| composition | defect level above the valence band [eV], measured |
|---|---|
| GaN (one of four reported levels, for Zn) | 1.2 |
| GaAs (double donor, upper of its two levels, for As antisite (As_Ga)) | 0.75 |
| InSb (double acceptor, deeper level, for Cu) | 0.056 |
| Si (interstitial C, (+/0), for C) | 0.27 |
| GaP (F-43m, zincblende, deep acceptor, for Cu) | 0.39 |
| Si (acceptor, for Zn) | 0.32 |
| Si (for W) | 0.39 |
| ZnGeP2 (acceptor, for Ga) | 0.3 |
| C (diamond, acceptor, substitutional, approximate value, for B) | 0.35 |
| Si (donor, interstitial-substitutional pair, for Cu-Cu pair) | 0.09 |
| SiC (4H, acceptor, for Ga) | 0.3 |
| SiC (P63mc, 6H, acceptor, one of several levels listed, for Be) | 0.6 |
| Si (acceptor, for Zn) | 0.316 |
| GaAs (acceptor, activation energy of p-type dark conduction, semi-insulating, for Cu) | 0.42 |
| GaAs (hole trap in semi-insulating bulk or VPE material, tentative assignment, for Cu) | 0.14 |
| Si (acceptor, defect configuration uncertain, for Cu) | 0.2 |